Reported measurements

When ZnLa6Ge2S14 (hexagonal) is measured, the unit cell is a = 10.345 Å.
When MnCe3AlS7 (P63) is measured, the unit cell is a = 10.101 Å, c = 6.04 Å.
Researchers measured TiHg (CuAu type, face-centred tetragonal cell) and found that its unit cell is a = 4.256 Å, c = 4.041 Å.
When Gd2(Fe0.97Mo0.03)17 (R-3m, powder, Th2Zn17 type) is measured, the unit cell is a = 8.53 Å, c = 12.462 Å.
When H2O (I-42d, ice XII, 1.5 K) is measured, the unit cell is a = 8.282 Å, c = 4.036 Å.
When Cu2ZnSiS4 (orthorhombic, wurtzite-derived) is measured, the unit cell is b = 6.39 Å.
When MnBi (P63/mmc, film, NiAs type, low temperature phase, non-oriented, annealed at 350 C) is measured, the unit cell is a = 4.28 Å, c = 6.11 Å.
Researchers measured LaMnO3 (orthorhombic, Pbnm setting) and found that its unit cell is a = 5.537 Å, b = 5.747 Å, c = 7.693 Å.
Researchers measured Pu (δ, cF4, above 319 °C) and found that its unit cell is a = 4.637 Å.
When CeSn3 (Pm-3m, L1_2) is measured, the unit cell is a = 4.71 Å.
Researchers measured Gd5Si3 (P63/mcm, Mn5Si3 type) and found that its unit cell is a = 8.51 Å, c = 6.39 Å.
When C6N9H3(HCl) (P63/m, graphitic) is measured, the unit cell is a = 8.42 Å, c = 6.34 Å.
When CeC2 (I4/mmm, CaC2 type) is measured, the unit cell is a = 3.88 Å, c = 6.46 Å.
Researchers measured NaCrSe2 (R-3m, F5_1 type) and found that its unit cell is a = 3.71 Å, c = 20.29 Å.
Researchers measured Cr2N (hexagonal close-packed, N superlattice, N-rich end of homogeneity range) and found that its unit cell is a = 4.805 Å, c = 4.479 Å.
Researchers measured BaAl2Si2O8 (β-hexacelsian, hexagonal form, reported above 300 C) and found that its unit cell is a = 5.3 Å, c = 7.8 Å.
Researchers measured CaTiO3 (perovskite, cubic or pseudocubic cell) and found that its unit cell is a = 3.81 Å.
Researchers measured CaO (Fm-3m, room temperature or extrapolated to static limit) and found that its unit cell is a = 4.79 Å.
Researchers measured CuNdSe2 (monoclinic, P2_1/b setting, c unique) and found that its unit cell is a = 6.67 Å, b = 7.11 Å, c = 7.44 Å.
Researchers measured SbI3 (R-3, BiI3 type) and found that its unit cell is c = 20.89 Å.
When Sb5O7I (2MC (alpha)) is measured, the unit cell is a = 6.772 Å, b = 12.726 Å, c = 13.392 Å.
When AlP (F-43m, zincblende (B3)) is measured, the unit cell is a = 5.43 Å.
Researchers measured Cu2NiGeS4 (orthorhombic) and found that its unit cell is c = 10.47 Å.
Researchers measured WO3 (α, low-temperature monoclinic, low-temperature phase, stable -143 to -50 C) and found that its unit cell is a = 5.275 Å, b = 5.155 Å, c = 7.672 Å.